Reported measurements

## NaI (Fm-3m, NaCl type, mean cation polyhedral modulus, equals crystal's by symmetry)
Measured results
bulk modulus: 16 GPa

## MgAl2O4 (polycrystal, cubic, 293 K)
Measured results
bulk modulus: 195 GPa

## Mg0.96Fe0.04SiO3 (Pnma, bridgmanite, isothermal)
Measured results
bulk modulus: 253 GPa

## Fe3S (I-4, Cr3P type, isothermal, fitted with K' = 3.8, NaCl B2 pressure scale, 300 K)
Measured results
bulk modulus: 156 GPa

## Ti (P6/mmm, ω)
Measured results
bulk modulus: 138 GPa

## Gd (hcp)
Measured results
bulk modulus: 39 GPa

## TlBr
Measured results
bulk modulus: 22 GPa

## KF (cubic, derived from single-crystal elastic constants, 295 K)
Measured results
bulk modulus: 32 GPa

## Fe2O3 (R-3c, powder, hematite)
Measured results
bulk modulus: 199 GPa

## NaCl (Fm-3m, B1, isothermal, 298 K)
Measured results
bulk modulus: 24 GPa

## I
Measured results
bulk modulus: 7.7 GPa

## TiO2 (P42/mnm, rutile)
Measured results
bulk modulus: 211 GPa

## Lu (298 K)
Measured results
bulk modulus: 47 GPa

## Fe (cubic, from single-crystal elastic constants, 293 K)
Measured results
bulk modulus: 173 GPa

## EuMnO3 (orthorhombic)
Measured results
bulk modulus: 185 GPa

## (Mg0.2Fe0.8)2SiO4 (Fd-3m, ringwoodite, isothermal, pressure derivative fixed at 4.8, 298 K)
Measured results
bulk modulus: 205 GPa

## Mg0.44Fe0.56O (magnesiowustite, adiabatic)
Measured results
bulk modulus: 159 GPa

## CeB6 (Pm-3m, CsCl-type)
Measured results
bulk modulus: 168 GPa

## Ce (Fm-3m, γ)
Measured results
bulk modulus: 21 GPa

## TiC (polycrystal, cubic, polycrystal average from single-crystal data, 293 K)
Measured results
bulk modulus: 242 GPa

## SiO2 (quartz, isotropic aggregate value)
Measured results
bulk modulus: 37 GPa

## K2NiF4 (powder, Murnaghan fit, 300 K)
Measured results
bulk modulus: 56 GPa

## NaF (polycrystal, 298 K)
Measured results
bulk modulus: 49 GPa

## GaN
Measured results
bulk modulus: 180 GPa

## CaGeO3 (Pnma, GdFeO3-type perovskite, isothermal, from high-pressure compression)
Measured results
bulk modulus: 194 GPa

## ThAs
Measured results
bulk modulus: 118 GPa

## KBr (adiabatic, 373 K)
Measured results
bulk modulus: 15 GPa

## Zr (isothermal, 800 K)
Measured results
bulk modulus: 89 GPa

## Ge
Measured results
bulk modulus: 78 GPa

## MgSiO3 (perovskite)
Measured results
bulk modulus: 260 GPa

## Mg2SiO4 (Imma, wadsleyite, adiabatic, anhydrous, 298 K)
Measured results
bulk modulus: 170 GPa

## Cu
Measured results
bulk modulus: 137 GPa